Some typical values of the band gap are 3.22 eV for BiOCl and 3.63 eV for Ba₃S(GeOS₃).